Experimental results

- FeB (orthorhombic): unit cell (experimental) a = 4.05 Å, b = 5.5 Å, c = 2.95 Å
- Ho (P63/mmc, hcp, 293 K): unit cell (experimental) a = 3.583 Å
- Rb2CdF4 (I4/mmm, K2NiF4 type): unit cell (experimental) a = 4.414 Å, c = 13.98 Å
- YBa2Cu3O7 (orthorhombic, 300 K): unit cell (experimental) a = 3.821 Å, b = 3.885 Å, c = 11.676 Å
- Sr(Fe0.5Ta0.5)O3 (tetragonal): unit cell (experimental) a = 3.96 Å, c = 3.981 Å
- FeSi2 (β, OsSi2 type, 298 K): unit cell (experimental) a = 9.863 Å, b = 7.791 Å, c = 7.833 Å
- YCrAl8 (hexagonal): unit cell (experimental) a = 10.94 Å, c = 17.74 Å
- C (P63/mmc, graphite): unit cell (experimental) a = 2.459 Å, c = 6.672 Å
- Pb2NiWO6 (Fm-3m, cubic form): unit cell (experimental) a = 7.977 Å
- ZrSe3: unit cell (experimental) b = 3.75 Å, c = 9.44 Å
- ZrBr3 (P63/mcm, hexagonal): unit cell (experimental) a = 6.75 Å, c = 6.32 Å
- Cu2Pb5(SO4)3(CO3)(OH)6 (caledonite): unit cell (experimental) c = 6.564 Å
- Na3Sc2(PO4)3 (rhombohedral): unit cell (experimental) a = 8.927 Å, c = 22.34 Å
- MnFe2O4 (Fd-3m, ceramic, spinel, fired at 1200 C in O2, oxidizing): unit cell (experimental) a = 8.501 Å
- (PbS)1.12VS2 (VS2 (H) subcell of misfit layer compound): unit cell (experimental) a = 5.728 Å, b = 3.256 Å, c = 23.939 Å
- Cs2CeF6 (hexagonal): unit cell (experimental) a = 7.2 Å, c = 7.6 Å
- LiBH4 (orthorhombic, 298 K): unit cell (experimental) a = 7.173 Å
- Mn (Fm-3m, γ, fcc, 1370 K): unit cell (experimental) a = 3.859 Å
- LiFePO4 (triphylite): unit cell (experimental) a = 10.31 Å, b = 6 Å, c = 4.69 Å
- AgI (P63mc, wurtzite): unit cell (experimental) a = 4.594 Å, c = 7.51 Å
- V5Si3 (I4/mcm, W5Si3 type): unit cell (experimental) a = 9.43 Å
- Cu2Cl(OH)3 (atacamite): unit cell (experimental) a = 6.01 Å, b = 9.13 Å, c = 6.84 Å
- RuO2 (P42/mnm, rutile): unit cell (experimental) a = 4.497 Å, c = 3.105 Å
- Sn (Fd-3m, diamond structure, normal conditions): unit cell (experimental) a = 6.489 Å
- SnBi4Te7 (trigonal): unit cell (experimental) c = 23.99 Å
- In2S3 (Fd-3m, β, cubic, form given for above 300 C): unit cell (experimental) a = 10.74 Å
- Pr (Im-3m, β, bcc, phase stable above 1094 K): unit cell (experimental) a = 4.13 Å
- CaP (tetragonal): unit cell (experimental) a = 5.93 Å, c = 7.94 Å
- Mn2Hg5 (P4/mbm): unit cell (experimental) a = 9.758 Å, c = 2.998 Å
- Al2Ce (Fd-3m, C15 Cu2Mg type): unit cell (experimental) a = 8.064 Å
- NdB6 (Pm-3m, D2_1 (CaB6 type)): unit cell (experimental) a = 4.1 Å
- Na7.88(Si6Al6O24)(CO3)0.73(S3)0.30(H2O)1.32 (powder): unit cell (experimental) a = 8.997 Å